Reported measurements

[experimental] SiO2 (α-quartz, clamped (constant strain), along a, 300 K): static permittivity = 4.48
[experimental] Pb0.6Ca0.4Zr0.6Fe0.2Nb0.2O3 (ceramic, microwave frequency): static permittivity = 141
[experimental] TlBr (low-temperature value where available): static permittivity = 35.4
[experimental] PbTiO3 (tetragonal perovskite, constant stress, along a, 298 K): static permittivity = 130